formula, source, melting point [°C]
InP (under equilibrium phosphorus pressure of 27.3 atm), measured, 1059
"Na2ZrF6 (α, incongruent)", measured, 544